{"formula": "Na2Mg3Al2Si8O22(OH)2 (glaucophane I, 298 K)", "source": "experimental", "unit cell": "c = 5.27 Å"}
{"formula": "Ge1.75Sn5.25Sb2Te10 (cubic, quenched metastable high-temperature phase)", "source": "experimental", "unit cell": "a = 6.19 Å"}
{"formula": "Pu0.75U0.25 (η, tetragonal, quenched from 500 C, tentative cell)", "source": "experimental", "unit cell": "a = 10.57 Å, c = 10.76 Å"}
{"formula": "Na2LiNiF6 (cryolite type)", "source": "experimental", "unit cell": "a = 5.31 Å, b = 5.42 Å, c = 7.51 Å"}
{"formula": "HoB2 (P6/mmm, AlB2 type, high-pressure synthesis)", "source": "experimental", "unit cell": "a = 3.28 Å, c = 3.81 Å"}
{"formula": "BaCe2S4 (I-43d, Th3P4 type)", "source": "experimental", "unit cell": "a = 8.86 Å"}
{"formula": "GdCo3B2 (P6/mmm, 298 K)", "source": "experimental", "unit cell": "c = 3.02 Å"}
{"formula": "PbMoO4 (wulfenite)", "source": "experimental", "unit cell": "a = 5.44 Å, c = 12.07 Å"}
{"formula": "Tm2O3 (Ia-3, cubic C-type (bixbyite))", "source": "experimental", "unit cell": "a = 10.48 Å"}
{"formula": "K0.333(NH4)0.667H2PO4 (288 to 298 K)", "source": "experimental", "unit cell": "a = 7.48 Å, c = 7.38 Å"}
{"formula": "Co3S4 (Fd-3m, D7_2)", "source": "experimental", "unit cell": "a = 9.44 Å"}
{"formula": "Tl2O3 (cubic)", "source": "experimental", "unit cell": "a = 10.54 Å"}
{"formula": "GdTiO3 (powder, orthorhombic Pbnm, 298 K)", "source": "experimental", "unit cell": "a = 5.41 Å, b = 5.71 Å, c = 7.68 Å"}
{"formula": "MnWO4 (monoclinic)", "source": "experimental", "unit cell": "a = 4.84 Å, b = 5.76 Å, c = 4.97 Å"}
{"formula": "BaFe2S4 (I4/m, β)", "source": "experimental", "unit cell": "a = 7.68 Å, c = 5.29 Å"}
{"formula": "Pu (β, 463 K)", "source": "experimental", "unit cell": "a = 9.28 Å, b = 10.46 Å, c = 7.86 Å"}
{"formula": "VO2 (VO2(B), metastable phase)", "source": "experimental", "unit cell": "a = 12.03 Å, b = 3.69 Å, c = 6.42 Å"}
{"formula": "PdO (tetragonal)", "source": "experimental", "unit cell": "c = 5.34 Å"}
{"formula": "Sc7I12C (R3)", "source": "experimental", "unit cell": "a = 14.72 Å, c = 9.85 Å"}
{"formula": "ThCl4 (β (tetragonal))", "source": "experimental", "unit cell": "a = 8.49 Å, c = 7.48 Å"}
{"formula": "AgVO3 (orthorhombic)", "source": "experimental", "unit cell": "a = 14.3 Å, b = 5.41 Å, c = 3.47 Å"}
{"formula": "Bi2Sn2O7 (polycrystal, pyrochlore-type, tetragonal)", "source": "experimental", "unit cell": "a = 21.33 Å, c = 21.4 Å"}
{"formula": "Ir4Ge5 (P-4c2, 298 K)", "source": "experimental", "unit cell": "c = 18.36 Å"}
{"formula": "BaTiO3 (orthorhombic, phase stable 183-263 K)", "source": "experimental", "unit cell": "a = 3.99 Å, b = 5.67 Å, c = 5.68 Å"}